Laboratory data

BeO (298 K) by measurement -> hardness 13 GPa